Laboratory data

- In4(P2S6)3 (low-temperature monoclinic, alternative cell setting, a and c interchanged): unit cell (measured) a = 18.23 Å, b = 10.5 Å, c = 6.83 Å
- Bi2Sr2CuO6 (tetragonal Bi-2201): unit cell (measured) a = 5.39 Å, c = 24.6 Å
- Te6O11Br2: unit cell (measured) a = 6.88 Å, b = 11.82 Å, c = 15.82 Å
- EuAl12O18N (hexagonal): unit cell (measured) a = 5.57 Å, c = 22.01 Å
- NaNbO3 (Pm-3m, cubic perovskite): unit cell (measured) a = 3.94 Å
- ZnCu2Al (Im-3m, T, A2, approximate composition): unit cell (measured) a = 2.92 Å
- CsHgCl3 (Pm-3m, perovskite): unit cell (measured) a = 5.44 Å
- AuTe2Cl: unit cell (measured) a = 4.02 Å, b = 11.87 Å, c = 8.77 Å
- Ru0.5Os0.5AsS (arsenopyrite type, 298 K): unit cell (measured) a = 5.99 Å, b = 5.94 Å, c = 6.04 Å
- Na2MgAlF7 (weberite): unit cell (measured) a = 7.3 Å, b = 7.06 Å, c = 9.99 Å
- ThB6 (Pm-3m, CaB6 type): unit cell (measured) a = 4.11 Å
- Al2O3 (300 K): unit cell (measured) a = 4.76 Å, c = 12.99 Å
- Na3NbO4 (monoclinic): unit cell (measured) c = 5.73 Å
- FeS (α'', hP4): unit cell (measured) a = 3.45 Å
- HoPO4 (I41/amd, xenotime): unit cell (measured) a = 6.88 Å, c = 6.02 Å
- NpF3 (D0_6): unit cell (measured) a = 4.11 Å, c = 7.27 Å